| formula | diffusion prefactor D0 [cm²/s], experimental |
|---|---|
| GaAs (for Au, 860 to 1330 K) | 0.001 |
| Mo (for H, 798 to 898 K) | 7.6e-05 |
| ZnFe2O4 (for Fe, 1073 to 1573 K) | 850 |
| LiF (for F, 853 to 1103 K) | 200 |